Experimental results

PbSe (film, direct, unstressed film removed from substrate, magnetoabsorption, 77 K) by measurement -> band gap 0.18 eV
TiO2 (I41/amd, anatase, 4 K) by measurement -> band gap 3.3 eV
InSb (F-43m, sphalerite, direct, 298 K) by measurement -> band gap 0.16 eV
GaP (approximate) by measurement -> band gap 2.26 eV
NaCl (film, direct, optical absorption) by measurement -> band gap 8.4 eV
Na2La2Ti3O10 (powder) by measurement -> band gap 3.5 eV
Se by measurement -> band gap 1.81 eV
Se (trigonal, direct, 300 K) by measurement -> band gap 1.8 eV
CuInS2 (approximate value) by measurement -> band gap 1.5 eV
Mg2Si (cubic) by measurement -> band gap 0.77 eV
SiC (P63mc, 6H, indirect, exciton band gap (exciton binding energy not added), optical absorption, 4.2 K) by measurement -> band gap 3.02 eV
PbSe by measurement -> band gap 0.3 eV
CdLa2O2Se2 (tetragonal, approximate) by measurement -> band gap 3.3 eV
ZnSe (0 K) by measurement -> band gap 2.6 eV
Cu2Se (indirect, 300 K) by measurement -> band gap 1.4 eV
GaN (zinc-blende) by measurement -> band gap 3.27 eV
SiO2 by measurement -> band gap 8.4 eV
K0.70Sn2.70Bi11.30Se20 by measurement -> band gap 0.3 eV
AgSbSe2 (Fm-3m, rocksalt (B1)) by measurement -> band gap 0.6 eV
Se (P21/c, α monoclinic (Se8 rings)) by measurement -> band gap 2.1 eV
Er2S3 (monoclinic) by measurement -> band gap 2.58 eV
MgTe (approximate) by measurement -> band gap 3.5 eV
GaN (undoped, 298 K) by measurement -> band gap 3.44 eV
BC2N (film, hexagonal, direct, approximate, CVD film, scanning tunnelling spectroscopy) by measurement -> band gap 2.0 eV
CuGaS2 (I-42d, chalcopyrite, 298 K) by measurement -> band gap 2.38 eV
SrTaO2N (tetragonal perovskite) by measurement -> band gap 2.1 eV
GaP (indirect, X minimum, 298 K) by measurement -> band gap 2.27 eV
CdTe (approximate) by measurement -> band gap 1.6 eV
SiC (P63mc, 8H, indirect, exciton gap) by measurement -> band gap 2.8 eV
VI3 (bulk) by measurement -> band gap 0.7 eV
Ga0.5In0.5P (film, CuPt-type (111) ordered, grown at 625 C) by measurement -> band gap 1.84 eV
SnSe by measurement -> band gap 0.88 eV